compound & method & thermal conductivity [W/(m K)] \\
\hline
Be (P63/mmc, polycrystal, hcp, electrolytic Be, pressed, 373 K) & experiment & 138.6 \\
Eu0.2Yb0.2Ca0.6Mg2Bi2 (P-3m1, polycrystal, CaAl2Si2 type, p-type, 200-500 nm grains, 300 K) & experiment & 1.5 \\
Cu26.3Nb2Sn5.7S32 (polycrystal, colusite, ordered with interstitial Cu, lattice part, sintered at 973 K, slightly sulfur-deficient, 670 K) & experiment & 0.47 \\
CaO (ceramic, corrected to zero porosity, 673 K) & experiment & 9.16 \\
KMg3(AlSi3O10)(OH)2 (phlogopite, typical value, natural mica, along normal to layers, 373.2 K) & experiment & 0.5 \\
SiC (ceramic, bulk density 3.0 g/cm3, 298 K) & experiment & 71 \\
CaO (nonporous, 373 K) & experiment & 15.25 \\
Au (298 K) & experiment & 314 \\
Ir0.5Rh0.5Sb3 (Im-3, skutterudite, lattice part, 298 K) & experiment & 9.1 \\
Fe (polycrystal, Armco iron, commercial purity, 273 K) & experiment & 74.5 \\
Te (hexagonal, along c, 250 K) & experiment & 4.9 \\
Al2O3 (ceramic, 1000 K) & experiment & 7 \\